- Hg3SO4O2 (P3121, schuetteite): unit cell (experimental) a = 7.07 Å, c = 10.05 Å